{"formula": "Na2Cu(SO4)2(H2O)2 (equatorial Cu-O in elongated CuO6 octahedron, for Cu-O)", "source": "experimental", "bond length [Å]": 2}
{"formula": "Mg28Ge10O48 (Pbam, Mg(1)-O(8), for Mg-O)", "source": "experimental", "bond length [Å]": 2.1}
{"formula": "Se (P21/c, α-monoclinic, for Se-Se)", "source": "experimental", "bond length [Å]": 2.3}
{"formula": "MoCl3 (within Mo pairs of distorted CrCl3-like structure, for Mo-Mo)", "source": "experimental", "bond length [Å]": 2.8}
{"formula": "PbO (Pbcm, powder, yellow (orthorhombic), for Pb-O)", "source": "experimental", "bond length [Å]": 2.2}
{"formula": "Ba3CaCuSi6O17 (shortest of several, uncertainty 0.04 A, for Si-O)", "source": "experimental", "bond length [Å]": 1.6}
{"formula": "Eu3SiO5 (Sr3SiO5 type, mean around non-silicate oxygen, 6-coordinated by Eu, for Eu-O)", "source": "experimental", "bond length [Å]": 2.6}
{"formula": "Al2SiO5 (Pnnm, andalusite, mean over five-coordinated Al2 site, for Al-O)", "source": "experimental", "bond length [Å]": 1.8}
{"formula": "Cd2Ge7O16 (P-4b2, mean, tetrahedral Ge, for Ge-O)", "source": "experimental", "bond length [Å]": 1.7}
{"formula": "TaS2 (CdX2 type, for Ta-S)", "source": "experimental", "bond length [Å]": 2.5}
{"formula": "LiMnO4(H2O)3 (P63mc, for Mn-O)", "source": "experimental", "bond length [Å]": 1.6}
{"formula": "K3W2Cl9 (terminal Cl, for W-Cl)", "source": "experimental", "bond length [Å]": 2.4}